Experimental results

By experiment, one obtains for SiO2 (tridymite, orthorhombic, pseudohexagonal cell) a unit cell of a = 9.92 Å, c = 81.5 Å.
By experiment, one obtains for K2UF6 (P321, β2, hexagonal) a unit cell of a = 6.53 Å, c = 4.04 Å.
Measurements on Ni0.585P0.126Sn0.289 (P63/mmc, Ni3Sn2 HT, InNi2 type, annealed at 850 C, composition by EPMA) yield a unit cell of a = 3.91 Å, c = 5.198 Å.
By experiment, one obtains for C (hC4) a unit cell of a = 2.45 Å.